{"formula": "BaS (Fm-3m, NaCl type, to CsCl type (coordination 6 to 8))", "source": "lab-measured", "transition pressure [GPa]": 6.5}
{"formula": "P (Cmce, A17 (black phosphorus), to A7 structure)", "source": "lab-measured", "transition pressure [GPa]": 4.5}
{"formula": "SnO2 (P42/mnm, rutile, to CaF2 type, coordination 6 to 8)", "source": "lab-measured", "transition pressure [GPa]": 20}
{"formula": "Yb (c (cubic close-packed), to hP3)", "source": "lab-measured", "transition pressure [GPa]": 98}
{"formula": "InN (P63mc, wurtzite, to rocksalt)", "source": "lab-measured", "transition pressure [GPa]": 12}
{"formula": "Y (P63/mmc, hcp (hP2-Mg type), to hR3-Sm type, 298 K)", "source": "lab-measured", "transition pressure [GPa]": 12}
{"formula": "CsMnO4 (II, to III, 373 K)", "source": "lab-measured", "transition pressure [GPa]": 3.9}
{"formula": "Fe0.98O (Fm-3m, powder, NaCl-type cubic (B1), to rhombohedral, hydrostatic (neon medium), 300 K)", "source": "lab-measured", "transition pressure [GPa]": 16}
{"formula": "HgS (to metallic state)", "source": "lab-measured", "transition pressure [GPa]": 27}
{"formula": "C (HCP (hexagonal), first shock transition threshold)", "source": "lab-measured", "transition pressure [GPa]": 23}
{"formula": "AlSb (F-43m, zincblende, to orthorhombic structure)", "source": "lab-measured", "transition pressure [GPa]": 7.9}
{"formula": "CsNO3 (I-II transition, 454.5 K)", "source": "lab-measured", "transition pressure [GPa]": 0.29}